Measured properties

As measured, CuCl2(H2O)2 (at 589 nm, eriochalcite) is found to have a refractive index of 1.7.
As measured, NH4H2PO4 (at 213.856 nm, in the basal plane) is found to have a refractive index of 1.626.
As measured, Ca5H2(AsO4)4(H2O)9 (at 589 nm, greatest principal value) is found to have a refractive index of 1.577.
CuO (tenorite, blue light, middle principal value) was studied experimentally, and its refractive index equals 3.18.
Ca3OSiO4 (at 589 nm, middle principal value) was studied experimentally, and its refractive index equals 1.722.
Au (at 4830 nm) was studied experimentally, and its refractive index equals 1.83.
MgF2 (at 300 nm, along c) was studied experimentally, and its refractive index equals 1.4055.
As measured, AlP (at 520 nm) is found to have a refractive index of 3.
Si (film, evaporated or sputtered, visible) was studied experimentally, and its refractive index equals 4.4.
As measured, Ca2MgSi2O7 (P-421m, at 589 nm, åkermanite, along c) is found to have a refractive index of 1.639.
CaSO4(H2O)2 (at 589 nm, gypsum, typical value, middle principal value) was studied experimentally, and its refractive index equals 1.523.
NaFe9(PO4)6(OH)10(H2O)5 (at 589 nm, kidwellite, monoclinic, single value for biaxial mineral) was studied experimentally, and its refractive index equals 1.8.
As measured, CaF2 (at 9400 nm) is found to have a refractive index of 1.32.
As measured, InAs (298 K) is found to have a refractive index of 3.54.
As measured, CaCuAlSi2O6(OH)3 (at 589 nm, papagoite, greatest principal value) is found to have a refractive index of 1.672.
As measured, ZnSO4 (at 589 nm, zinkosite) is found to have a refractive index of 1.669.